Experiment gives NdOBr (P4/nmm, PbFCl type, for Nd-O) a bond length of 2.351 Å.

Experiment gives YB4 (P4/mbm, UB4 type, B(1)-B(3), within octahedron, for B-B) a bond length of 1.75 Å.

Experiment gives Li4GeO4 (mean distance, for Ge-O) a bond length of 1.75 Å.

Experiment gives CaCl2 (for Ca-Cl) a bond length of 2.73 Å.

Experiments find that CrO3 (mean Cr-O distance, for Cr-O) has a bond length of 1.673 Å.

Experiment gives La(Fe0.88Al0.12)13 (average Fe-Fe distance, for Fe-Fe) a bond length of 2.544 Å.

Experiments find that CoP (Pnma, MnP type, for Co-P) has a bond length of 2.3 Å.

Experiments find that BaPd5 (P6/mmm, CaCu5 type, for Ba-Pd) has a bond length of 3.2 Å.

Experiments find that CsBr (Pm-3m, CsCl type, 8-coordinated Cs, for Cs-Br, 298 K) has a bond length of 3.72 Å.

Experiments find that InN (P63mc, wurtzite, for In-N, 300 K) has a bond length of 2.16 Å.

Experiments find that Yb3Fe5O12 (Ia-3d, garnet, octahedral Fe site, for Fe-O, 673 K) has a bond length of 2.025 Å.

Experiments find that AgAsS2 (smithite, Ag(III) site, distorted octahedron, shortest distance, for Ag-S) has a bond length of 2.67 Å.

Experiment gives VS4 (C2/c, VS4 type, monoclinic I2/c, S(1)-S(2) pair, for S-S) a bond length of 2.032 Å.

Experiments find that HfSe3 (P21/m, ZrSe3 type, variant B, shortest metal-chalcogen distance, for Hf-Se) has a bond length of 2.586 Å.

Experiment gives Cu12Sb4S13 (tetrahedrite, Cu(2) site, shortest, for Cu-S) a bond length of 2.23 Å.

Experiments find that Po (Pm-3m, α, for Po-Po, 313 K) has a bond length of 3.366 Å.

Experiments find that In2O3 (R-3c, corundum, longer of two distances in InO6 octahedron, for In-O) has a bond length of 2.27 Å.

Experiment gives MgSiO3 (pyroxene, average, 6-coordinated Mg, for Mg-O) a bond length of 2.15 Å.

Experiments find that Cd4S(Be3Si3O12) (helvite, for Cd-S) has a bond length of 2.471 Å.

Experiments find that Ni (ccp, for Ni-Ni) has a bond length of 2.49 Å.

Experiment gives (N2H6)ZrF6 (average Zr-F, eight-coordinate Zr, for Zr-F) a bond length of 2.12 Å.

Experiment gives NH4HSO4 (P21/c, I, monoclinic, S(2)-O(7), protonated oxygen, for S-O) a bond length of 1.557 Å.

Experiment gives CrCl2 (Pnnm, for Cr-Cl) a bond length of 2.395 Å.

Experiments find that EuNi2Si2 (I4/mmm, ThCr2Si2 type, for Ni-Si) has a bond length of 2.338 Å.